Laboratory data

formula & method & density [kg/m³] \\
\hline
Fe (bcc, solid at the melting point, 1809 K) & experiment & 7265 \\